Experimental results

## Cr2TiS4 (C2/m)
Lab-measured results
magnetic order: antiferromagnetic

## Fe1.44Cr1.12Ti0.44O4 (Fd-3m, spinel)
Lab-measured results
magnetic order: ferrimagnetic

## TiCl2 (CdI2 type)
Lab-measured results
magnetic order: antiferromagnetic

## Tb0.66Y0.34Sb
Lab-measured results
magnetic order: antiferromagnetic

## FeCl2 (ferromagnetic planes stacked antiferromagnetically, spins normal to planes)
Lab-measured results
magnetic order: antiferromagnetic

## Cr (incommensurate spin-density wave, period about 22 unit cells)
Lab-measured results
magnetic order: antiferromagnetic

## CoCl2 (ferromagnetic layers coupled antiferromagnetically, metamagnetic)
Lab-measured results
magnetic order: antiferromagnetic

## YbSbPt (F-43m, half-Heusler, spin-density-wave type)
Lab-measured results
magnetic order: antiferromagnetic

## LaMnO3.07 (polycrystal, orthorhombic perovskite, cation-deficient)
Lab-measured results
magnetic order: ferromagnetic

## RbCoBr3 (P63/mmc)
Lab-measured results
magnetic order: antiferromagnetic

## Dy2O3
Lab-measured results
magnetic order: antiferromagnetic

## Fe0.98Rh0.02 (α)
Lab-measured results
magnetic order: ferromagnetic

## La(Fe0.85Al0.15)13 (amorphous, 4.2 K)
Lab-measured results
magnetic order: ferromagnetic

## FeTe (bicollinear, with monoclinic distortion)
Lab-measured results
magnetic order: antiferromagnetic

## CeSb (1.5 K)
Lab-measured results
magnetic order: antiferromagnetic

## TmVO3 (orthorhombic)
Lab-measured results
magnetic order: antiferromagnetic

## FeF2 (tetragonal)
Lab-measured results
magnetic order: antiferromagnetic

## U2Ru3Ga9 (Cmcm, Y2Co3Ga9 type)
Lab-measured results
magnetic order: antiferromagnetic

## Fe2O3 (R-3c, hematite, easy-plane with weak ferromagnetism, 298 K)
Lab-measured results
magnetic order: antiferromagnetic

## MnTe (hexagonal layered lattice of magnetic ions)
Lab-measured results
magnetic order: antiferromagnetic

## NpBe13 (noncollinear, commensurate 6-layer structure)
Lab-measured results
magnetic order: antiferromagnetic

## FeSi0.5Ge0.5 (polycrystal, weak itinerant)
Lab-measured results
magnetic order: ferromagnetic

## Bi0.7Pb0.3Fe0.45Cr0.25Ti0.3O3 (R3, powder, double perovskite, 298 K)
Lab-measured results
magnetic order: ferrimagnetic

## Ru2CrGe (Heusler)
Lab-measured results
magnetic order: antiferromagnetic

## Co (crystalline)
Lab-measured results
magnetic order: ferromagnetic

## Nd2Fe12Si2B
Lab-measured results
magnetic order: ferromagnetic

## BiMnO3 (film, strained epitaxial film on SrTiO3)
Lab-measured results
magnetic order: ferromagnetic

## CoVO3 (ilmenite type, triclinic)
Lab-measured results
magnetic order: antiferromagnetic

## EuTiO3 (G-type, insulating)
Lab-measured results
magnetic order: antiferromagnetic

## CrAlGe (TiSi2 type)
Lab-measured results
magnetic order: ferromagnetic

## CoNi
Lab-measured results
magnetic order: ferromagnetic

## NpFe2 (Laves)
Lab-measured results
magnetic order: ferromagnetic